When Ca4Al2Cl2(OH)12(H2O)4 (298 K) is measured, the formation enthalpy is -7604 kJ/mol. When Ba3N2 is measured, the formation enthalpy is -363.6 kJ/mol. When PuI3 (orthorhombic, 298 K) is measured, the formation enthalpy is -560 kJ/mol. When ZrB2 (298 K) is measured, the formation enthalpy is -324 kJ/mol.